Values from experiment

As measured, AgI (hexagonal, 298 K) is found to have a heat capacity of 13 cal/(mol K).
As measured, Bi0.45La0.05Ca0.5MnO3 (orthorhombic, 300 to 390 K) is found to have a heat capacity of 27 cal/(mol K).
ZrCl2 (298 K) was studied experimentally, and its heat capacity equals 17 cal/(mol K).
As measured, LiI(H2O)3 (mean over temperature range, 277 to 347 K) is found to have a heat capacity of 43 cal/(mol K).
Al2SiO5 (sillimanite, 298 K) was studied experimentally, and its heat capacity equals 30 cal/(mol K).
(CdSO4)3(H2O)8 (290 to 294 K) was studied experimentally, and its heat capacity equals 154 cal/(mol K).
As measured, Se (gray) is found to have a heat capacity of 6 cal/(mol K).
Ge (Fd-3m, diamond cubic, 300 K) was studied experimentally, and its heat capacity equals 5.6 cal/(mol K).
As measured, Lu (298.15 K) is found to have a heat capacity of 6.4 cal/(mol K).
As measured, Dy (hcp, 298 K) is found to have a heat capacity of 6.6 cal/(mol K).
ZnSO4(H2O)7 (goslarite, 282 K) was studied experimentally, and its heat capacity equals 94 cal/(mol K).
Ca2SiO4 (γ, 298 K) was studied experimentally, and its heat capacity equals 30 cal/(mol K).
As measured, Ag2S (α, rhombic, 298 K) is found to have a heat capacity of 18 cal/(mol K).
Pb3(PO4)2 (298 K) was studied experimentally, and its heat capacity equals 62 cal/(mol K).
SrCl2(H2O)1 (276 to 365 K) was studied experimentally, and its heat capacity equals 29 cal/(mol K).
As measured, Cu (298 K) is found to have a heat capacity of 5.7 cal/(mol K).
Sm (R-3m, αSm type, rhombohedral) was studied experimentally, and its heat capacity equals 6.8 cal/(mol K).
SeCl4 (298 K) was studied experimentally, and its heat capacity equals 32 cal/(mol K).
Ca3(PO4)2 (low-temperature (SOL-A), 298 K) was studied experimentally, and its heat capacity equals 54 cal/(mol K).
As measured, TeCl4 (constant Cp fit from 298 K to melting point, 298 K) is found to have a heat capacity of 33 cal/(mol K).
C (graphite, 284 K) was studied experimentally, and its heat capacity equals 1.9 cal/(mol K).
BeSO4 (mean over the range, 273 to 373 K) was studied experimentally, and its heat capacity equals 21 cal/(mol K).
Fe2N (293 K) was studied experimentally, and its heat capacity equals 17 cal/(mol K).
As measured, Li (300 K) is found to have a heat capacity of 5.7 cal/(mol K).
Mg2SiO4 was studied experimentally, and its heat capacity equals 28 cal/(mol K).
RbF was studied experimentally, and its heat capacity equals 12 cal/(mol K).
VC0.88 (corrected for free carbon, 298.15 K) was studied experimentally, and its heat capacity equals 7.7 cal/(mol K).
As measured, CsCl (298 K) is found to have a heat capacity of 13 cal/(mol K).
As measured, TaC (298.15 K) is found to have a heat capacity of 8.8 cal/(mol K).
As measured, Ca2Fe2O5 (298 K) is found to have a heat capacity of 46 cal/(mol K).
CaMgSi2O6 (diopside, 298 K) was studied experimentally, and its heat capacity equals 40 cal/(mol K).
As measured, Sc2O3 (298 K) is found to have a heat capacity of 23 cal/(mol K).